{"formula": "Na0.46Ca0.54Al1.54Si2.46O8 (labradorite, 295 K)", "source": "experimental", "heat capacity [J/(mol K)]": 227}
{"formula": "C (Fd-3m, diamond)", "source": "experimental", "heat capacity [J/(mol K)]": 6.2}
{"formula": "Mg2Pb (300 K)", "source": "experimental", "heat capacity [J/(mol K)]": 72}
{"formula": "Ca2SiO4 (γ, prepared from reagent-grade calcium carbonate and silica, 298.15 K)", "source": "experimental", "heat capacity [J/(mol K)]": 127}
{"formula": "Zn (mean over 0 to 100 C, 273 to 373 K)", "source": "experimental", "heat capacity [J/(mol K)]": 25}
{"formula": "FeTiO3 (R-3, ilmenite, 298 K)", "source": "experimental", "heat capacity [J/(mol K)]": 100}
{"formula": "Cs2SO4 (298 K)", "source": "experimental", "heat capacity [J/(mol K)]": 135}
{"formula": "LaMgAl11O19 (P63/mmc, hexagonal)", "source": "experimental", "heat capacity [J/(mol K)]": 547}
{"formula": "Mn", "source": "experimental", "heat capacity [J/(mol K)]": 27}
{"formula": "Al2O3 (R-3c, sapphire)", "source": "experimental", "heat capacity [J/(mol K)]": 74}
{"formula": "NaClO4 (298 K)", "source": "experimental", "heat capacity [J/(mol K)]": 111}
{"formula": "W5Si3 (298.15 K)", "source": "experimental", "heat capacity [J/(mol K)]": 181}